Values from experiment

[lab-measured] BeO (ceramic, rough typical value): linear thermal expansion coefficient = 8 10⁻⁶/K
[lab-measured] Ho2O3 (Ia-3, C-type rare earth, approximate, common value for several rare-earth oxides, 933 to 1803 K): linear thermal expansion coefficient = 9.4 10⁻⁶/K